When ZnAl2Se4 (I-4, 298 K) is measured, the band gap is 3.5 eV.
When Cd3P2 is measured, the band gap is 0.5 eV.
Researchers measured Se (hexagonal, direct, 300 K) and found that its band gap is 1.74 eV.
When Ag0.5Bi0.5WO4 (scheelite) is measured, the band gap is 3.2 eV.
When CdTe (film, band-to-band emission peak, photoluminescence, 77 K) is measured, the band gap is 1.58 eV.
When Fe2O3 is measured, the band gap is 2.2 eV.
Researchers measured GaAs0.71P0.29 (film, direct, n~1e17 cm-3, optical, 295 K) and found that its band gap is 1.77 eV.
Researchers measured Fe2TiO5 and found that its band gap is 2.2 eV.
When Al2O3 (γ) is measured, the band gap is 7.5 eV.
Researchers measured C (diamond) and found that its band gap is 5.43 eV.
Researchers measured NiO and found that its band gap is 3.3 eV.
When Se (monoclinic) is measured, the band gap is 2.25 eV.
Researchers measured CdGeP2 (I-42d, chalcopyrite, direct, band-band peak, E parallel to c, undoped, photoluminescence, 77 K) and found that its band gap is 1.8 eV.
When MoSi2N4 (monolayer, CVD-grown) is measured, the band gap is 1.94 eV.
Researchers measured CuIn0.82Ga0.18Se2 (listed with 7.7 K photoluminescence data) and found that its band gap is 1.14 eV.
Researchers measured GaSb (direct, 0 K) and found that its band gap is 0.81 eV.
Researchers measured InP (F-43m, zincblende, value listed with bound-exciton luminescence data) and found that its band gap is 1.42 eV.
When Cu2CdSnS4 (tetragonal) is measured, the band gap is 1.38 eV.
Researchers measured AgLa3GeS7 (hexagonal) and found that its band gap is 2.5 eV.
When GaP (F-43m, zincblende, indirect) is measured, the band gap is 2.39 eV.
Researchers measured SiC (F-43m, 3C, indirect, exciton energy gap, optical absorption, 4.2 K) and found that its band gap is 2.39 eV.
Researchers measured Si (indirect, X valley) and found that its band gap is 1.17 eV.
Researchers measured GaP (cubic, 300 K) and found that its band gap is 2.26 eV.
When Si (diamond cubic, 300 K) is measured, the band gap is 1.1 eV.
Researchers measured GaSb and found that its band gap is 0.82 eV.
When Li4CdGe2S7 (monoclinic, approximate) is measured, the band gap is 3.6 eV.
Researchers measured Tb2Ge3Se9 and found that its band gap is 1.41 eV.
Researchers measured AlAs (F-43m, zincblende, indirect, X minimum, 4 K) and found that its band gap is 2.22 eV.
When LaRhO3 (perovskite, approximate value) is measured, the band gap is 1.6 eV.
Researchers measured SrSnO3 and found that its band gap is 3.93 eV.
Researchers measured AgInTe2 (I-42d, chalcopyrite, thermal gap, at 0 K, 0 K) and found that its band gap is 0.95 eV.
When ReSi1.75 (indirect, optical measurements, 298 K) is measured, the band gap is 0.13 eV.